compound, source, unit cell
"HgTe (F-43m, zincblende)", experimental, a = 6.45 Å
Ta2O5 (β-orthorhombic (low-temperature)), experimental, c = 3.89 Å